Q: What elastic constant C55 has been measured for Ca0.591Na0.409Mg0.591Al0.409Si2O6 (omphacite, hydrous, about 710 ppm water)?
A: 71.2 GPa.

Q: What elastic constant C55 has been measured for CaSO4 (anhydrite, 298 K)?
A: 27 GPa.

Q: What elastic constant C55 has been measured for KAlSi3O8 (orthoclase, natural mineral, first of two data sets)?
A: 22.6 GPa.

Task: give the experimental result for Mg0.94Fe0.06SiO3 (orthorhombic pyroxene, 298 K).
Answer: elastic constant C55 76.1 GPa

Q: What elastic constant C55 has been measured for BaSO4 (barite, 458 K)?
A: 24.62 GPa.

Task: give the experimental result for NaAlSi3O8 (low albite, triclinic; x2 parallel to b, x1 perpendicular to b and c).
Answer: elastic constant C55 26.8 GPa

Task: give the experimental result for CaMg(SiO3)2 (monoclinic, unique axis along z).
Answer: elastic constant C55 70.5 GPa

Task: give the experimental result for Mg1.826Fe0.162SiO4 (olivine).
Answer: elastic constant C55 77.9 GPa

Q: What elastic constant C55 has been measured for BaSO4 (barite, 308 K)?
A: 27.16 GPa.

Q: What elastic constant C55 has been measured for Fe2SiO4 (fayalite, 500 K)?
A: 45.52 GPa.

Task: give the experimental result for U (orthorhombic, adiabatic, 298 K).
Answer: elastic constant C55 73.4 GPa

Q: What elastic constant C55 has been measured for BaSO4 (barite, 298 K)?
A: 28.74 GPa.

Task: give the experimental result for U (α, orthorhombic).
Answer: elastic constant C55 73 GPa

Task: give the experimental result for Mn2SiO4 (400 K).
Answer: elastic constant C55 54.4 GPa

Task: give the experimental result for In (300 K).
Answer: elastic constant C55 6.51 GPa

Task: give the experimental result for BaSO4 (barite, 298 K).
Answer: elastic constant C55 28.7 GPa

Q: What elastic constant C55 has been measured for Al4SiO8 (mullite, 298 K)?
A: 77.39 GPa.

Q: What elastic constant C55 has been measured for Mg1.8Fe0.2SiO4 (olivine, 700 K)?
A: 72.3 GPa.

Task: give the experimental result for Mg1.8Fe0.2SiO4 (olivine, 1500 K).
Answer: elastic constant C55 62.2 GPa

Task: give the experimental result for Er (hexagonal, 298 K).
Answer: elastic constant C55 28.09 GPa

Task: give the experimental result for Na0.44Ca0.56Al1.56Si2.44O8 (plagioclase).
Answer: elastic constant C55 34.1 GPa